Reported measurements

## CdK2(PO3)4
Measured results
unit cell: a = 11.2 Å, b = 13.06 Å, c = 7.782 Å

## Ba4Dy6(SiO4)6(OH)2 (P63/m, apatite)
Measured results
unit cell: a = 9.66 Å, c = 6.95 Å

## (ZrO2)0.9187(Y2O3)0.0813 (cubic, yttria-stabilized)
Measured results
unit cell: a = 5.132 Å

## Ni3Al2SiO8 (phase IV, quenched from high pressure)
Measured results
unit cell: a = 5.665 Å, b = 28.646 Å, c = 8.091 Å

## Ce2(SO4)3(H2O)9 (P63/m)
Measured results
unit cell: a = 10.997 Å, c = 8.018 Å

## PdBi2 (froodite)
Measured results
unit cell: a = 12.74 Å, b = 4.29 Å, c = 5.71 Å

## PbCrO4 (crocoite, monazite type)
Measured results
unit cell: a = 7.127 Å, b = 7.438 Å, c = 6.799 Å

## EuCo2.5Ge1.5 (I4/mmm, BaAl4 type)
Measured results
unit cell: a = 4.035 Å, c = 9.746 Å

## SrBiO3 (powder, monoclinic distorted perovskite, Sr-rich sample, Sr partly on Bi site)
Measured results
unit cell: a = 5.948 Å, b = 6.095 Å, c = 8.485 Å

## Nd6MnGe2S14 (hexagonal)
Measured results
unit cell: c = 5.76 Å

## La0.45Pr0.45Sr0.1In0.8Mg0.2O2.85 (powder, orthorhombic GdFeO3 type)
Measured results
unit cell: a = 5.7 Å, b = 8.21 Å, c = 5.923 Å

## MoB (tetragonal)
Measured results
unit cell: a = 3.11 Å, c = 16.95 Å

## K2CuFe(CN)6 (perovskite)
Measured results
unit cell: a = 10 Å

## HfN (Fm-3m, NaCl type)
Measured results
unit cell: a = 4.5 Å

## LiWVO6 (powder, brannerite-type)
Measured results
unit cell: a = 9.347 Å, b = 3.67 Å, c = 6.593 Å

## Mg3B7O13Cl (β-boracite, cubic, high-temperature phase, above 265 C)
Measured results
unit cell: a = 12.1 Å